Measured properties

[measured] Li0.946NbO2.973 (R3c, congruent composition, hexagonal axes): unit cell = a = 5.151 Å, c = 13.865 Å
[measured] La26Co10.2Ga6.8 (Sm26(CoxGa1-x)17 type): unit cell = a = 12.28 Å, c = 15.38 Å
[measured] BiCuSeO (P4/nmm, 298 K): unit cell = a = 3.921 Å, c = 8.913 Å
[measured] TiS (P63/mmc, NiAs type, 298 K): unit cell = a = 3.299 Å, c = 6.38 Å